Measured properties

When B12As2 is measured, the melting point is 2027 °C.
When Se (gray (metallic), hexagonal) is measured, the melting point is 217 °C.
Researchers measured Ni11As8 (maucherite, incongruent) and found that its melting point is 830 °C.
When ScN (Fm-3m, NaCl type) is measured, the melting point is 2700 °C.
When SO3 (alpha) is measured, the melting point is 62.3 °C.
Researchers measured RbSrBr3 (congruent) and found that its melting point is 596 °C.
When Y3Al5O12 (Ia-3d, garnet, Nd-doped) is measured, the melting point is 1950 °C.
Researchers measured PrSn3 (cubic) and found that its melting point is 1160 °C.
When Na2S (Fm-3m, antifluorite) is measured, the melting point is 1172 °C.
When AlCl3 (under 1700 mmHg pressure) is measured, the melting point is 192.6 °C.
When TiO2 (P42/mnm, rutile, approximate value) is measured, the melting point is 1800 °C.
When Zr3Ge (incongruent, peritectic) is measured, the melting point is 1585 °C.